Experimental results

compound	superconducting temperature (lab-measured) [K]
YbGa1.15Si0.85 (P6/mmm, AlB2 type)	2.4
Ti0.6490Nb0.3435Mn0.0075 (Im-3m, bcc, transition midpoint; beta-annealed and quenched)	8.7
Li0.16ZrNCl	14
Tl2Ba2CaCu2O8 (ceramic, Tl-2212, bulk transition, unirradiated)	102
LuRuB2	9.86
SnTa2V (Pm-3n, A15)	3.7
Rb1.5K1.5C60 (fcc, generally onset of transition)	25.1
Nb3Al (A15)	17.9